Sr₂Sb₂O₇
Bandgap: 4.0 eV

Al₂SiO₅
Bandgap: 9.4 eV